Experimental results

By experiment, one obtains for AgBi3S5 a monoclinic angle β of 94 °.

Measurements on Fe2Al9Si4O22(OH)2 (staurolite, 298 K) yield a monoclinic angle β of 90 °.

Measurements on Al2Si4O10(OH)2 (pyrophyllite, monoclinic) yield a monoclinic angle β of 100 °.

Measurements on Ce2(OH)4SO4(H2O)2 (powder) yield a monoclinic angle β of 90 °.

Measurements on SbOPO4 yield a monoclinic angle β of 116 °.

Measurements on Er5S7 (monoclinic, acute-angle setting) yield a monoclinic angle β of 74 °.

Measurements on O (monoclinic) yield a monoclinic angle β of 133 °.

By experiment, one obtains for FeSO4(H2O) (szomolnokite) a monoclinic angle β of 116 °.

Measurements on K2Cu(SO4)2(H2O)6 (cyanochroite) yield a monoclinic angle β of 104 °.

Measurements on Cs6AlSb3 (monoclinic) yield a monoclinic angle β of 101 °.

By experiment, one obtains for NaZnSO4F (monoclinic) a monoclinic angle β of 114 °.

By experiment, one obtains for La12Pd93.09B31.75 a monoclinic angle β of 102 °.

Measurements on RuPS (arsenopyrite type, 298 K) yield a monoclinic angle β of 111 °.

By experiment, one obtains for K0.33MoO3 (red bronze) a monoclinic angle β of 92 °.

By experiment, one obtains for ErNa(PO3)4 (type II) a monoclinic angle β of 89 °.

Measurements on Eu2SiS4 (monoclinic, 100 K) yield a monoclinic angle β of 108 °.

Measurements on KMnF4 (monoclinic, 298 K) yield a monoclinic angle β of 91 °.

By experiment, one obtains for NaBr(H2O)2 a monoclinic angle β of 113 °.

By experiment, one obtains for Mg(UO2)2Si2O7(H2O)6 (sklodowskite) a monoclinic angle β of 96 °.